Measured properties

Task: give the experimental result for Si (titanium-hydrogen complex, midgap level, for TiH pair).
Answer: defect level below the conduction band 0.55 eV